- Sr5(PO4)3OH (P63/m, apatite, X-ray density): density (measured) 4.1 g/cm³
- N2 (α (cubic), low temperature): density (measured) 1 g/cm³
- AgCuSe (Pmmn, eucairite, from X-ray cell): density (measured) 7.9 g/cm³
- Co3O4: density (measured) 6.1 g/cm³
- K2S5: density (measured) 2.1 g/cm³
- NaCl (given as relative density): density (measured) 2.2 g/cm³
- CsClO4 (298 K): density (measured) 3.3 g/cm³
- Mo2C (α, orthorhombic): density (measured) 8.9 g/cm³